Measurements on Mn3O4 yield a melting point of 1560 °C.
Measurements on CdSiP2 (or peritectic or liquidus temperature) yield a melting point of 1120 °C.
By experiment, one obtains for PbTe5O11 (incongruent) a melting point of 520 °C.
Measurements on NiSb (hexagonal) yield a melting point of 1160 °C.
Measurements on Pt0.861Cu0.139 (liquidus) yield a melting point of 1740 °C.
Measurements on La2S3 yield a melting point of 2100 °C.
Measurements on MgO(Al2O3)3.5 (Fd-3m, spinel, approximate) yield a melting point of 2040 °C.
Measurements on NO2Cl (solid) yield a melting point of -141 °C.
Measurements on GaP (F-43m, sphalerite type, under pressure) yield a melting point of 1460 °C.
Measurements on SiO2 (cristobalite) yield a melting point of 1710 °C.
By experiment, one obtains for Fe0.923Si0.077 a melting point of 1450 °C.
Measurements on Ni5P4 (Ni5P4 type, incongruent) yield a melting point of 870 °C.